By experiment, one obtains for ZrSiO4 (ceramic, zircon, 5-15% porosity, 1273 K) a thermal conductivity of 3.3 W/(m K).
Measurements on C (Fd-3m, diamond, high-purity crystal, 298 K) yield a thermal conductivity of 2000 W/(m K).
By experiment, one obtains for Ti (33 K) a thermal conductivity of 11.4 W/(m K).
Measurements on BeO (ceramic, refractory beryllia, 873.2 K) yield a thermal conductivity of 61 W/(m K).
Measurements on U (polycrystal, alpha, 297 K) yield a thermal conductivity of 23.9 W/(m K).
Measurements on TiO2 (P42/mnm, rutile, along c, 100 K) yield a thermal conductivity of 23.5 W/(m K).
By experiment, one obtains for Ti (800 K) a thermal conductivity of 20 W/(m K).
Measurements on Si3N4 (ceramic, post-sintered reaction-bonded 1900 °C 48 h, Y2O3 + MgO additives, 298 K) yield a thermal conductivity of 142 W/(m K).
Measurements on TiB2 (polycrystal, purity > 98%, 296 K) yield a thermal conductivity of 96 W/(m K).
By experiment, one obtains for Al6Si2O13 (ceramic, mullite, 298 K) a thermal conductivity of 4.7 W/(m K).
By experiment, one obtains for Al (Fm-3m, fcc) a thermal conductivity of 230 W/(m K).
Measurements on LiIO3 (α, along c) yield a thermal conductivity of 0.65 W/(m K).
Measurements on Th3As4 yield a thermal conductivity of 5.44 W/(m K).
Measurements on Mg (673 K) yield a thermal conductivity of 147 W/(m K).
Measurements on Al (Fm-3m, fcc, 300 K) yield a thermal conductivity of 237 W/(m K).
Measurements on Mo (293 K) yield a thermal conductivity of 154 W/(m K).
Measurements on Pu (α, monoclinic) yield a thermal conductivity of 6.5 W/(m K).
By experiment, one obtains for LiYF4 (Nd-doped, 298 K) a thermal conductivity of 6 W/(m K).
Measurements on Fe (bcc, 298 K) yield a thermal conductivity of 73.2 W/(m K).
Measurements on Fe (Im-3m, polycrystal, bcc, high-purity vacuum-melted iron, 293 K) yield a thermal conductivity of 83.7 W/(m K).
By experiment, one obtains for Pb (100 K) a thermal conductivity of 39.6 W/(m K).
By experiment, one obtains for Zr (P63/mmc, hcp, 800 K) a thermal conductivity of 22 W/(m K).
Measurements on Eu (300 K) yield a thermal conductivity of 13.9 W/(m K).
Measurements on V (800 K) yield a thermal conductivity of 36 W/(m K).